Laboratory data

As measured, Cs2Ge4Se10 (monoclinic) is found to have a unit cell of a = 6.99 Å, b = 11.36 Å, c = 12.59 Å.
KLa(WO4)2 (I41/a, H0_4 type) was studied experimentally, and its unit cell equals a = 5.45 Å, c = 12.05 Å.
Lu2PbS4 (orthorhombic, short axis c) was studied experimentally, and its unit cell equals b = 14.07 Å.
As measured, Cs4Si4(NH3)7 (triclinic cell) is found to have a unit cell of a = 12.31 Å, b = 13.07 Å, c = 13.51 Å.